[experimental] C: static permittivity = 5.5
[experimental] NbO2 (low-temperature phase (distorted rutile), in the basal plane, 298 K): static permittivity = 28
[experimental] K2(UO2)2(VO4)2(H2O)3 (carnotite): static permittivity = 9.3
[experimental] Ba3La3Ti4NbO18 (ceramic, at 5.18 GHz): static permittivity = 47.4
[experimental] Sr2GaTaO6 (ceramic, microwave frequency): static permittivity = 27
[experimental] Al2O3 (at 3.6-3.8 GHz, 973 K): static permittivity = 10
[experimental] Al2O3 (at 3.6-3.8 GHz, 298 K): static permittivity = 9.02
[experimental] Ca0.4Sm0.4TiO3 (ceramic, microwave frequency): static permittivity = 95